Values from experiment

[experimental] Si ((111) face, (7x7)i interface, laterally homogeneous, with Na): Schottky barrier for electrons = 0.54 eV
[experimental] Si (n-type, vacuum-cleaved surface, with Au, 298 K): Schottky barrier for electrons = 0.79 eV